Experimental results

formula & method & heat of fusion [kJ/mol] \\
\hline
CuCl & experiment & 11 \\
C (graphite, at triple point) & experiment & 117 \\
V2O5 & experiment & 65 \\
BaCl2 & experiment & 16 \\
Ge & experiment & 37 \\
Na2CO3 & experiment & 31 \\
Ir (Fm-3m, fcc) & experiment & 41 \\
Ta2O5 & experiment & 120 \\
Si (amorphous) & experiment & 35 \\
NH3 (solid) & experiment & 5.6 \\
K2CrO4 & experiment & 29 \\
CoF2 & experiment & 59 \\
Ni & experiment & 17 \\
ScCl3 & experiment & 68 \\
UO2Cl2 & experiment & 44 \\
Ho & experiment & 12 \\
ReOF4 & experiment & 14 \\
AgNO3 & experiment & 12 \\
Fe2SiO4 (fayalite) & experiment & 92 \\
SiS2 (orthorhombic) & experiment & 21 \\
Yb (β) & experiment & 7.7 \\
Sr(OH)2 & experiment & 23 \\
Cu (cubic) & experiment & 13 \\
K2B4O7 & experiment & 104 \\
BaCl2 & experiment & 17 \\
Ca & experiment & 9.2 \\
MoF6 & experiment & 4.4 \\
Re & experiment & 33 \\
Cs2SO4 & experiment & 40 \\
CaO (Fm-3m, B1) & experiment & 80 \\
PuF3 & experiment & 60 \\
Mg (P63/mmc, hcp) & experiment & 9 \\